Values from experiment

Experiments find that NbN (zero field) has a superconducting temperature of 16 K.